Reported measurements

Co (saturation flux density, 298 K) was studied experimentally, and its saturation magnetisation equals 1.8 T. As measured, Ni (Fm-3m, fcc, 0 K) is found to have a saturation magnetisation of 0.642 T. As measured, NiFe2O4 (saturation induction) is found to have a saturation magnetisation of 0.27 T. Dy (0 K) was studied experimentally, and its saturation magnetisation equals 3.64 T. NiFe2O4 (spinel, saturation) was studied experimentally, and its saturation magnetisation equals 0.34 T. As measured, Mg0.95Fe2.05O4 (polycrystal, spinel, 299 K) is found to have a saturation magnetisation of 0.165 T. Fe2O3 (α, canted antiferromagnet, weak moment, 298 K) was studied experimentally, and its saturation magnetisation equals 0.003 T. MgFe2O4 (spinel, saturation) was studied experimentally, and its saturation magnetisation equals 0.14 T. As measured, Sm0.6Er0.4FeO3 (orthoferrite, weak net moment) is found to have a saturation magnetisation of 0.0083 T. As measured, Co (hexagonal, saturation polarization, rounded) is found to have a saturation magnetisation of 1.8 T. As measured, Fe4N (film, 163 nm epitaxial film on MgO(100), 298 K) is found to have a saturation magnetisation of 1.484 T. Fe0.737Si0.166Al0.097 (Sendust ribbon) was studied experimentally, and its saturation magnetisation equals 1.1 T. As measured, Fe (film, Fe layers in Fe/Cr/Fe(100) trilayer, 298 K) is found to have a saturation magnetisation of 1.98 T. As measured, MnAs (pyrrhotite type, 298 K) is found to have a saturation magnetisation of 0.84 T. As measured, BaFe12O19 (hexagonal, 298 K) is found to have a saturation magnetisation of 0.45 T. As measured, DyFeO3 (orthorhombic distorted perovskite, weak ferromagnetism of canted antiferromagnet, along c) is found to have a saturation magnetisation of 0.0127 T. Ga0.95Mn0.05As (film, approximate value, thin layer) was studied experimentally, and its saturation magnetisation equals 0.063 T. As measured, Fe0.7Co0.3 (Im-3m, bcc) is found to have a saturation magnetisation of 2.463 T. Fe (Im-3m, film, bcc, typical value, sputtered) was studied experimentally, and its saturation magnetisation equals 2.011 T. As measured, NiFe2O4 (trevorite) is found to have a saturation magnetisation of 0.336 T. Fe2O3 (maghemite (γ), 298 K) was studied experimentally, and its saturation magnetisation equals 0.478 T. Ni0.8Fe0.2 (film, extrapolated to infinite film thickness) was studied experimentally, and its saturation magnetisation equals 0.988 T. SrCr2Fe10O19 (P63/mmc, magnetoplumbite, 293 K) was studied experimentally, and its saturation magnetisation equals 0.3228 T. YFeO3 (orthoferrite, weak net moment) was studied experimentally, and its saturation magnetisation equals 0.0105 T. CrO2 (P42/mnm, powder, rutile, acicular submicron recording particles) was studied experimentally, and its saturation magnetisation equals 0.46 T. Fe80B20 (amorphous, as-quenched ribbon, saturation induction, 298 K) was studied experimentally, and its saturation magnetisation equals 1.6 T. Pr2Fe14B (tetragonal, 4.2 K) was studied experimentally, and its saturation magnetisation equals 1.84 T. Gd0.25Co0.75 (amorphous, 298 K) was studied experimentally, and its saturation magnetisation equals 0.1 T. Fe4.7Co70.3Si15B10 (amorphous) was studied experimentally, and its saturation magnetisation equals 0.8 T. Rb2CrCl4 was studied experimentally, and its saturation magnetisation equals 0.227 T. As measured, MnFe2O4 (Fd-3m, spinel, 298 K) is found to have a saturation magnetisation of 0.535 T. Ba5Zn2Ti3Fe12O31 (18H hexaferrite) was studied experimentally, and its saturation magnetisation equals 0.095 T.